By experiment, one obtains for HIO3 (sign undetermined) a piezoelectric coefficient d14 of 18.9 pC/N.

By experiment, one obtains for AlPO4 (berlinite) a piezoelectric coefficient d14 of 1.3 pC/N.

By experiment, one obtains for Bi12GeO20 (I23) a piezoelectric coefficient d14 of 37.6 pC/N.

Measurements on InP (F-43m, zincblende, magnitude only, sign undetermined; converted from measured e14 using c44; Cr-doped n-type, 300 K) yield a piezoelectric coefficient d14 of 0.87 pC/N.

Measurements on SiO2 (α-quartz, left-handed; sign reversed for right-handed) yield a piezoelectric coefficient d14 of 0.73 pC/N.